Reported measurements

[measured] XeO2F2 (solid, melts with decomposition): melting point = 31 °C
[measured] Pb3Si2O7: melting point = 700 °C
[measured] RhSb3 (incongruent): melting point = 900 °C
[measured] Hg3Te2Cl2 (congruent): melting point = 626 °C
[measured] CdSiO3 (rhombic): melting point = 1240 °C
[measured] NaAlSi3O8 (albite, dry, zero water pressure): melting point = 1120 °C
[measured] Pb4MnSb6S14 (monoclinic, congruent): melting point = 592 °C
[measured] RbI (Fm-3m, NaCl type): melting point = 641 °C
[measured] Rb2CdF4 (incongruent): melting point = 792 °C
[measured] GeAsS (compound reported to exist in glassy form): melting point = 670 °C
[measured] TiC: melting point = 3020 °C
[measured] HgTe (maximum melting temperature, under saturated vapour pressure): melting point = 670 °C
[measured] KOH(H2O) (congruent, monohydrate): melting point = 143 °C
[measured] PF3Br2: melting point = -20 °C
[measured] Cu3AsS3 (I-43m, cubic): melting point = 640 °C
[measured] LaN (Fm-3m, NaCl type): melting point = 2450 °C
[measured] ZnS: melting point = 1720 °C
[measured] CO (solid): melting point = -206 °C
[measured] ZnBr2: melting point = 394 °C
[measured] Ba0.5Ca0.5F2 (solid solution, melting minimum): melting point = 1040 °C
[measured] NbSi2 (P6222, CrSi2 type): melting point = 1950 °C
[measured] W (metal wire): melting point = 3400 °C
[measured] Al2O3: melting point = 2050 °C
[measured] CaAl2O4: melting point = 1600 °C
[measured] FeAl2O4 (hercynite, congruent, approximate): melting point = 1780 °C
[measured] AlBr3 (monoclinic): melting point = 98 °C
[measured] Mg2SiO4: melting point = 1910 °C
[measured] Cu2Sb (incongruent): melting point = 587 °C
[measured] PbO: melting point = 875 °C
[measured] GeCl2F2 (triple point): melting point = -52 °C
[measured] H2SeO4: melting point = 56 °C
[measured] LiSCN: melting point = 266 °C